Laboratory data

formula & method & melting point [K] \\
\hline
PbCl4 & experiment & 260 \\
Al(BH4)3 & experiment & 209 \\
CdTe & experiment & 1370 \\
NaCl & experiment & 1080 \\
ZrS2 (hexagonal, column does not distinguish melting from decomposition) & experiment & 1820 \\
Lu & experiment & 1930 \\
CoCl2 & experiment & 1010 \\
CaAl2O4 (incongruent) & experiment & 1880 \\